Values from experiment

According to lab measurements, Mn has a density of 7.32 g/cm³. According to lab measurements, FeAl2O4 (Fd-3m, spinel, calculated from cell) has a density of 4.26 g/cm³.